## Nb (bcc)
Experimental results
elastic constant C12: 133 GPa

## Hg5In2Te8 (77 K)
Experimental results
elastic constant C12: 33 GPa

## UAl2 (cubic, 298 K)
Experimental results
elastic constant C12: 39 GPa

## Re (P63/mmc, hcp)
Experimental results
elastic constant C12: 273 GPa

## Nb3Sn (Pm-3n, A15)
Experimental results
elastic constant C12: 112 GPa

## Si
Experimental results
elastic constant C12: 64 GPa

## Bi12GeO20
Experimental results
elastic constant C12: 34 GPa

## CsI (298 K)
Experimental results
elastic constant C12: 6 GPa

## Ti (P63/mmc, hcp, 573 K)
Experimental results
elastic constant C12: 97 GPa

## Pt
Experimental results
elastic constant C12: 251 GPa

## Pu0.98Ga0.02 (Fm-3m, δ (fcc), 0.6 wt% Ga, from phonon dispersion slopes near zone centre)
Experimental results
elastic constant C12: 26 GPa

## Li (Im-3m, bcc, adiabatic, 195 K)
Experimental results
elastic constant C12: 11 GPa

## CaMgSiO4 (monticellite (olivine), 298 K)
Experimental results
elastic constant C12: 59 GPa

## NaF (Fm-3m, rocksalt)
Experimental results
elastic constant C12: 24 GPa

## KF (300 K)
Experimental results
elastic constant C12: 15 GPa

## NaCl (Fm-3m, halite, 800 K)
Experimental results
elastic constant C12: 10 GPa

## Cd
Experimental results
elastic constant C12: 40 GPa

## SiC (6H)
Experimental results
elastic constant C12: 111 GPa

## Fe (cubic, adiabatic, 298 K)
Experimental results
elastic constant C12: 135 GPa

## V3Si (Pm-3n, A15, 77 K)
Experimental results
elastic constant C12: 151 GPa

## BP (F-43m, zincblende, 298 K)
Experimental results
elastic constant C12: 100 GPa

## Ag (Fm-3m, fcc, 300 K)
Experimental results
elastic constant C12: 94 GPa

## SrF2 (Fm-3m, CaF2 type, 298 K)
Experimental results
elastic constant C12: 43 GPa

## Li (Im-3m, bcc, 298 K)
Experimental results
elastic constant C12: 11 GPa

## MgSiO3 (perovskite, 295 K)
Experimental results
elastic constant C12: 117 GPa

## InSb (300 K)
Experimental results
elastic constant C12: 36 GPa

## GaAs (F-43m, zincblende, adiabatic, 298 K)
Experimental results
elastic constant C12: 54 GPa

## Sn (tetragonal, adiabatic, 468 K)
Experimental results
elastic constant C12: 71 GPa

## CeIrIn5 (295 K)
Experimental results
elastic constant C12: 41 GPa

## LiF (300 K)
Experimental results
elastic constant C12: 42 GPa

## Mo
Experimental results
elastic constant C12: 173 GPa

## Sc (P63/mmc, α, close-packed hexagonal, 300 K)
Experimental results
elastic constant C12: 46 GPa